Laboratory data

| formula | density [g/cm³], experimental |
|---|---|
| Ag3AsS3 (R3c, proustite) | 5.7 |
| Na2B4O7(H2O)10 (borax, monoclinic) | 1.7 |
| Mg0.9898In0.0102 (hexagonal, 298 K) | 1.8 |
| LiI (Fm-3m, B1) | 4.1 |